Experimental results

## NdRu2Al10
Measured results
magnetic order: antiferromagnetic

## SmMn2Ge2 (reentrant ferromagnet below 64 K)
Measured results
magnetic order: ferromagnetic